Laboratory data

- Al2O3 (hexagonal): melting point (experimental) 2050 °C
- Si2OBr6: melting point (experimental) 28 °C
- SiH3NCO: melting point (experimental) -89 °C
- SO3 (α): melting point (experimental) 62 °C
- LiBO2: melting point (experimental) 846 °C
- Li2O: melting point (experimental) 1430 °C
- LiI: melting point (experimental) 465 °C
- (NH4)2Ce(NO3)5(H2O)4 (monoclinic): melting point (experimental) 74 °C
- Au: melting point (experimental) 1070 °C
- WC (α, hexagonal): melting point (experimental) 2870 °C
- MoO3 (molybdite): melting point (experimental) 795 °C
- Al (thermodynamic scale): melting point (experimental) 659 °C
- WC: melting point (experimental) 2780 °C
- ZrCl4: melting point (experimental) 437 °C